compound	density (measured) [g/cm³]
SiB6 (orthorhombic, 300 K)	2.39
Lu1.8Y0.2SiO5 (Ce-activated)	7.1
U2N3 (β, hexagonal, theoretical density)	12.24
Al2O3 (α)	3.94
Ni0.689Fe0.311	8.5
VAl10	2.79
ZrC (given as specific gravity)	6.44
Nd2O2SO4 (directly measured density, not X-ray)	6.1
Ni0.904Zn0.096 (293 K)	8.94
Mn(BF4)2(H2O)6 (printed as specific gravity)	1.982
KMnO4 (given as specific gravity)	2.7
Hg3O2SO4 (trigonal, calculated from X-ray cell)	8.52
MoSi2 (tetragonal)	6.25
ZnS (cubic, 302 K)	4.079
InSb (solid at melting point, 808 K)	5.74
AcH2 (fcc)	8.35
Sb (R-3m, A7 rhombohedral (hexagonal axes), calculated from X-ray cell)	6.68
Se (one of two values)	4.26
CaO (298 K)	3.306
Pb (288 K)	11.215
CaMn3FeSi5O15 (P-1, ferrorhodonite, natural sample, slightly off ideal composition)	3.71
Ca3Cr2(SiO4)3 (Ia-3d, garnet, specific gravity)	3.8
CdLa2S4 (I-43d, Th3P4 type, calculated from X-ray cell)	5.19
SiO2 (β-tridymite (hexagonal), at the transition temperature)	2.242
ZnO (zincite, specific gravity of natural mineral)	5.5
Sb2AsS2 (C2/m, paakkonenite)	5.21
Co3Sn2S2 (rhombohedral, calculated from X-ray cell, 123 K)	7.29
Sn4Bi2Se7 (cubic, 298 K)	6.254
Mn3Al2(SiO4)3 (Ia-3d, garnet, given as specific gravity)	4.18
CeB6 (Pm-3m, CaB6 type, slightly off-stoichiometric, mean Ce0.99B6 or CeB5.84)	4.7538
CaSO4(H2O)2 (powder, gypsum, typical pigment, from specific gravity)	2.35
NaCN (Fm-3m, cubic, NaCl type (NaCN I), 413 K)	1.564